composition, source, density [g/cm³]
"La2SiO4Se (orthorhombic, calculated from X-ray cell, 111 K)", measured, 5.8
InAs (293 K), measured, 5.7